Experimental results

compound	superconducting temperature (measured) [K]
Nb3Sn (diffusion-reacted wire, 1100 C)	18.17
RuSr2GdCu2O8 (full transition)	8.7